Experimental results

When Na2CO3 (α, 298 K) is measured, the standard entropy is 134.98 J/(mol K). When CaCO3 (aragonite, 298 K) is measured, the standard entropy is 88.76 J/(mol K). Researchers measured CdS (P63mc, greenockite, 298.15 K) and found that its standard entropy is 70.29 J/(mol K). When ThO2 (298 K) is measured, the standard entropy is 65.2 J/(mol K). Researchers measured Tl5Te2Cl (298 K) and found that its standard entropy is 474.1 J/(mol K). Researchers measured Y2O3 (298 K) and found that its standard entropy is 99.08 J/(mol K). Researchers measured USi2 (tetragonal, 298 K) and found that its standard entropy is 82 J/(mol K). When V3Sn (cubic, 298 K) is measured, the standard entropy is 124.7 J/(mol K).